Values from experiment

Researchers measured MoSi2 (298 to 1773 K) and found that its linear thermal expansion coefficient is 9 10⁻⁶/K.
Researchers measured Ti (300 K) and found that its linear thermal expansion coefficient is 8.7 10⁻⁶/K.
Researchers measured SiC (particles or whiskers) and found that its linear thermal expansion coefficient is 4 10⁻⁶/K.
Researchers measured Rh (296 to 373 K) and found that its linear thermal expansion coefficient is 8.3 10⁻⁶/K.
When Zn(PO3)2 (amorphous, zinc metaphosphate glass, mean value, 423 to 523 K) is measured, the linear thermal expansion coefficient is 9.6 10⁻⁶/K.
Researchers measured Si3N4 (ceramic, specific gravity 2.22-2.52, 298 to 1273 K) and found that its linear thermal expansion coefficient is 2.5 10⁻⁶/K.
When Ag0.709Cd0.291 (polycrystal, well-annealed, provisional values, 30 wt% Cd, 600 K) is measured, the linear thermal expansion coefficient is 24 10⁻⁶/K.
Researchers measured SrSO4 (celestine, along a, 298 K) and found that its linear thermal expansion coefficient is 19 10⁻⁶/K.
Researchers measured NaF (300 K) and found that its linear thermal expansion coefficient is 32 10⁻⁶/K.
Researchers measured Ca2Mg5Si8O22(OH)2 (tremolite, mean from room temperature, along c) and found that its linear thermal expansion coefficient is 8.5 10⁻⁶/K.
Researchers measured Al2O3 (R-3c, corundum, ruby, about 0.05 wt% Cr2O3, in the basal plane, 298 K) and found that its linear thermal expansion coefficient is 5 10⁻⁶/K.
Researchers measured Cu (183 to 258 K) and found that its linear thermal expansion coefficient is 14 10⁻⁶/K.
When K is measured, the linear thermal expansion coefficient is 84 10⁻⁶/K.
Researchers measured KNbO3 (mean linear coefficient, 273 to 473 K) and found that its linear thermal expansion coefficient is 6 10⁻⁶/K.
When Tl (along c, 12 K) is measured, the linear thermal expansion coefficient is 11 10⁻⁶/K.
When AlN (ceramic, 298 to 373 K) is measured, the linear thermal expansion coefficient is 3.6 10⁻⁶/K.
Researchers measured SiO2 (P42/mnm, stishovite, along c, 291 to 773 K) and found that its linear thermal expansion coefficient is 2.7 10⁻⁶/K.
When Si3N4 (α, 298 to 1273 K) is measured, the linear thermal expansion coefficient is 2.9 10⁻⁶/K.
When BeO (ceramic, mean up to the stated temperature) is measured, the linear thermal expansion coefficient is 7.6 10⁻⁶/K.
When Mg (273 to 773 K) is measured, the linear thermal expansion coefficient is 30 10⁻⁶/K.
When U3Si (293 to 1173 K) is measured, the linear thermal expansion coefficient is 18 10⁻⁶/K.
Researchers measured LaCr0.9Ni0.1O3 (513 to 1273 K) and found that its linear thermal expansion coefficient is 10 10⁻⁶/K.
Researchers measured RbBr (Fm-3m, NaCl structure, 283 K) and found that its linear thermal expansion coefficient is 37 10⁻⁶/K.
Researchers measured Al2TiO5 (ceramic, microcracked ceramic, bulk density 3.10 g/cm3) and found that its linear thermal expansion coefficient is 0.7 10⁻⁶/K.